According to lab measurements, GaS (hexagonal layer structure, for Ga-Ga) has a bond length of 2.48 Å. In the laboratory, Na2ClB(OH)4 (teepleite, for Na-Cl) shows a bond length of 2.82 Å. In the laboratory, Ca2Mg5Si8O22(OH)2 (tremolite, mean of six, M3 site, for Mg-O) shows a bond length of 2.066 Å. In the laboratory, Ge (amorphous, for Ge-Ge) shows a bond length of 2.46 Å. According to lab measurements, Nb (Im-3m, bcc, listed as atomic diameter, for Nb-Nb) has a bond length of 2.859 Å. In the laboratory, CsCdBr3 (P63mc, three shorter bonds of distorted octahedron, for Cd-Br) shows a bond length of 2.774 Å. According to lab measurements, Mn (δ, bcc, for Mn-Mn, 1407 K) has a bond length of 2.6679 Å. In the laboratory, Rb2Pt(CN)4(FHF)0.26(H2O)1.7 (C2/c, for Pt-Pt, 298 K) shows a bond length of 2.89 Å. According to lab measurements, KNO3 (R-3m, I, for N-O, 424 K) has a bond length of 1.25 Å. According to lab measurements, MnF3 (medium bond of three distinct Mn-F distances, along [001], for Mn-F) has a bond length of 1.9 Å. According to lab measurements, OsO2 (metal-metal separation in chain along c, for Os-Os) has a bond length of 3.18 Å. In the laboratory, PuNi4 (C2/m, PuNi4 type, mC30, shortest Pu(1)-Ni(1) distance, for Pu-Ni) shows a bond length of 2.815 Å. According to lab measurements, CsBr (for Cs-Br) has a bond length of 3.72 Å. In the laboratory, NaY(SO4)2 (mean over 8 neighbours, for Na-O) shows a bond length of 2.577 Å. According to lab measurements, LiF (Fm-3m, NaCl structure, for Li-F, 1023 K) has a bond length of 2.069 Å. In the laboratory, SeMnO3 (Pnma, powder, orthorhombic perovskite, average over MnO6 octahedron, for Mn-O, 298 K) shows a bond length of 2.232 Å. According to lab measurements, La2CuO4 (orthorhombic distorted K2NiF4 type, four short planar bonds, for Cu-O) has a bond length of 1.9 Å. According to lab measurements, CdS (F-43m, sphalerite (B3), for Cd-S) has a bond length of 2.528 Å. In the laboratory, IrSb (NiAs type, for Ir-Sb) shows a bond length of 2.7 Å. According to lab measurements, Ni (for Ni-Ni) has a bond length of 2.486 Å. According to lab measurements, Ni80P20 (amorphous, mean first-neighbour distance, for Ni-Ni) has a bond length of 2.56 Å. In the laboratory, Lu2O3 (Mn2O3 type, mean M-O distance, six-coordinate metal, for Lu-O) shows a bond length of 2.22 Å. In the laboratory, CaPtO3 (Cmcm, post-perovskite (CaIrO3 type), average over octahedron, for Pt-O) shows a bond length of 2.017 Å. According to lab measurements, Pr2Si2O7 (RE Di G, mean over SiO4 tetrahedron, second Si site, for Si-O) has a bond length of 1.62 Å.